H2 (solid, normal hydrogen) by measurement -> melting point -259.2 °C
Na by measurement -> melting point 98 °C
Cr5Si3 (tetragonal) by measurement -> melting point 1647 °C
Te(OH)6 (cubic) by measurement -> melting point 136 °C
BaB4O7 (congruent) by measurement -> melting point 910 °C
Cu (commercially pure wrought copper, C10100-C10300) by measurement -> melting point 1083 °C
HfCl4 (under elevated pressure) by measurement -> melting point 432 °C
As2Te3 (congruent) by measurement -> melting point 381 °C